Reported measurements

| compound | ferroelectric Curie temperature [K], measured |
|---|---|
| BaTiO3 | 380 |
| BaZr0.01Ti0.99O3 (ceramic, permittivity maximum at 1 kHz) | 392 |
| BaTi2O5 (monoclinic, grown in reducing atmosphere) | 703 |
| Pb3MgNb2O9 (relaxor, zero-field permittivity peak after polarization reversal) | 225 |
| AgGeSbS2.1Se0.9 (polycrystal, approximate, from permittivity and conductivity) | 420 |
| Ba0.6Sr0.4TiO3 (approximate value) | 285 |
| BaTiO3 (hexagonal) | 70 |
| KNbO3 (perovskite) | 691 |
| SrBi2Ta2O9 (ceramic, orthorhombic) | 608 |
| LiNbO3 (undoped, stoichiometric) | 1470 |
| KTiOAsO4 | 1150 |
| BaTiO3 (ceramic, approximate, lightly donor-doped (Sb) ceramic) | 393 |